Measured properties

Experiment gives ZnF2 (tetragonal, 298 K) a standard entropy of 73.7 J/(mol K).

Experiment gives MoO2 (298 K) a standard entropy of 46.3 J/(mol K).